Measured properties

By experiment, one obtains for Ca0.5Sr0.5Ti0.97Sn0.03O3 (ceramic) a breakdown field of 330 kV/cm.